| composition | unit cell, experimental |
|---|---|
| KZnF3 (Pm-3m, cubic perovskite) | a = 4.055 Å |
| Ca2.4Sr0.6Co4O9 (ceramic, misfit-layered cobaltite, CoO2 sublattice of misfit structure, oxygen content 9+delta) | b = 2.821 Å |
| LaCO3F (powder, bastnäsite, 298 K) | a = 7.187 Å, c = 9.833 Å |
| Hf (α, close-packed hexagonal) | a = 3.188 Å, c = 5.042 Å |
| In2O3 (cubic) | a = 10.14 Å |
| PtIn2 (Fm-3m, fluorite type) | a = 6.366 Å |
| Ni3Sn4 (powder, Ni3Sn4 type) | b = 4.079 Å |
| GaPO4 (orthorhombic (pseudotetragonal), metastable modification) | a = 6.95 Å |
| Ca2V2O7(H2O)2 | a = 8.134 Å, b = 8.202 Å, c = 6.868 Å |
| SmCo4B | a = 5.09 Å, c = 6.89 Å |
| Ag2In2SiSe6 | a = 12.668 Å, b = 7.457 Å, c = 12.613 Å |
| Si5.4Al0.6O0.6N7.4 (ceramic, β'-SiAlON, sintered at 1750 °C, z inferred from lattice parameters) | a = 7.62 Å, c = 2.92 Å |
| PbTm2Se4 (CaFe2O4 type) | a = 12.59 Å, b = 14.75 Å, c = 4.1 Å |
| Na(NH4)2Rh(NO2)6 (Fm-3, cubic) | a = 10.52 Å |
| Pu3Tl (Pm-3m, AuCu3 type) | a = 4.723 Å |
| WC (Fm-3m, β, B1 (rock-salt), single-phase cubic) | a = 4.252 Å |
| FeSe0.9 (P4/nmm, tetragonal, weak hexagonal impurity phase present) | a = 3.771 Å, c = 5.528 Å |
| Ba2FeF6 (tetragonal cell) | a = 4.15 Å, c = 16.08 Å |
| CdTe (P63mc, wurtzite, 298 K) | a = 4.57 Å, c = 7.47 Å |
| AgInS2 (wurtzite-like orthorhombic, quenched from just below melting point, 298 K) | a = 7 Å, b = 8.28 Å, c = 6.7 Å |
| RhSe (NiAs type) | a = 3.64 Å |
| CaSO4(H2O)2 (powder, gypsum) | a = 5.671 Å, b = 15.186 Å, c = 6.526 Å |
| Ho9.333(SiO4)6O2 (P63/m) | a = 9.346 Å, c = 6.744 Å |
| Al3Cu (θ'', coherent metastable precipitate in Al matrix) | a = 4.04 Å, c = 7.68 Å |
| Cu2HgSiS4 (orthorhombic) | a = 7.592 Å, b = 6.484 Å, c = 6.269 Å |
| NiFe2O4 (Fd-3m, ceramic, spinel, quenched from 1570 K) | a = 8.32 Å |
| PbCu4FeBiS6 (miharaite) | a = 10.854 Å, b = 11.985 Å, c = 3.871 Å |
| Ba3BP3O12 (orthorhombic) | a = 7.07 Å, b = 14.27 Å, c = 22.16 Å |
| La0.6Ca0.4Fe0.6Mn0.4O3 (cubic) | a = 3.858 Å |
| Cu2S (orthorhombic) | a = 11.823 Å, c = 13.427 Å |
| SbAs (R-3m, stibarsen) | a = 4.045 Å, c = 10.961 Å |
| Cu4SnS6 (R-3m) | a = 3.74 Å, c = 32.94 Å |